- Si (Fd-3m, diamond, purest available material, drift, 300 K): electron mobility (lab-measured) 1450 cm²/(V s)
- GaAs (doping 1e15 cm-3, 300 K): electron mobility (lab-measured) 8800 cm²/(V s)
- ZnSe (298 K): electron mobility (lab-measured) 540 cm²/(V s)
- GaAs (film, 1.4e+13 carriers per cm³, undoped n-type epitaxial layer, 5 kG, Hall, 77 K): electron mobility (lab-measured) 200000 cm²/(V s)
- ZnO (P63mc, film, wurtzite, n-type, undoped, MOCVD film annealed in O2): electron mobility (lab-measured) 27 cm²/(V s)
- GaN (2H, along a): electron mobility (lab-measured) 1000 cm²/(V s)
- HgTe (F-43m, sphalerite): electron mobility (lab-measured) 33000 cm²/(V s)
- GaAs (film, 9e+14 carriers per cm³, n-type, residual donors assumed Si, epitaxial layer, 77 K): electron mobility (lab-measured) 80000 cm²/(V s)
- Ga0.40In0.60P0.15As0.85 (F-43m, zincblende, n-type, donor density 1e16 cm-3, 300 K): electron mobility (lab-measured) 7700 cm²/(V s)
- SnO2 (highest value, PVT-grown, annealing study, Hall): electron mobility (lab-measured) 240 cm²/(V s)
- InP (F-43m, 1e+19 carriers per cm³, zincblende, approximate, doping about 1e19 cm-3, 300 K): electron mobility (lab-measured) 1800 cm²/(V s)
- ErP (Fm-3m, film, 1.4e+20 carriers per cm³, NaCl type, semimetal, 11 nm epitaxial layer, larger component of anisotropic X-electron mobility, Hall, 300 K): electron mobility (lab-measured) 390 cm²/(V s)
- Ga2O3 (β, vertical Schottky diode on (-201) substrate, current normal to surface): electron mobility (lab-measured) 125 cm²/(V s)
- InP (film, 1.3e+14 carriers per cm³, n-type, VPE-grown, 77 K): electron mobility (lab-measured) 140000 cm²/(V s)
- PbTe (7.2e+19 carriers per cm³, n-type, 0.87 at.% Bi, Hall, 77 K): electron mobility (lab-measured) 360 cm²/(V s)
- C (Fd-3m, diamond, approximate): electron mobility (lab-measured) 1500 cm²/(V s)
- Sb2Se3 (Pnma, orthorhombic): electron mobility (lab-measured) 75 cm²/(V s)
- In2O3 (film, 8e+18 carriers per cm³, body-centred cubic, undoped, Hall): electron mobility (lab-measured) 1.2 cm²/(V s)
- SiC (film, 2e+17 carriers per cm³, 6H, n-type, undoped epitaxial layer, 298 K): electron mobility (lab-measured) 240 cm²/(V s)
- In2O3 (film, 7e+19 carriers per cm³, Ti-doped, 0.3 at.%, Hall): electron mobility (lab-measured) 124 cm²/(V s)
- In2O3 (film, 2e+20 carriers per cm³, H-doped (IO:H), solid-phase crystallized at 180 C, about 110 nm thick on glass, Hall, 298 K): electron mobility (lab-measured) 100 cm²/(V s)
- AlAs (F-43m, zincblende, 298 K): electron mobility (lab-measured) 400 cm²/(V s)
- SiC (F-43m, 3C, doping 1e16 cm-3): electron mobility (lab-measured) 900 cm²/(V s)
- BiSe (hexagonal): electron mobility (lab-measured) 20 cm²/(V s)